Measured properties

composition, source, melting point [°C]
Li2SO4, lab-measured, 870
Pt0.9493Ir0.0507, lab-measured, 1780
TiC (face-centred cubic), lab-measured, 3180
VCl4, lab-measured, -20
Ag3AsS3 (proustite), lab-measured, 490
Li3OCl (anti-perovskite), lab-measured, 282
NaVO3, lab-measured, 630
Zn(PO3)2, lab-measured, 863
N2H4 (solid), lab-measured, 1.8
ZnO, lab-measured, 1980
Pb, lab-measured, 326
InF3 (hexagonal), lab-measured, 1170
TiCl4(POCl3), lab-measured, 110
POCl2Br, lab-measured, 11
Ga2Mg5 (congruent), lab-measured, 470
Al6Si2O13 (mullite), lab-measured, 1800
Al2O3 (ruby), lab-measured, 2040
NbC (cubic), lab-measured, 3490
LiOH, lab-measured, 471
ZrC (cubic), lab-measured, 3530
LiB3O5 (approximate), lab-measured, 834
KNO3, lab-measured, 333
SrWO4 (I41/a), lab-measured, 1570
(SiH3)3N, lab-measured, -106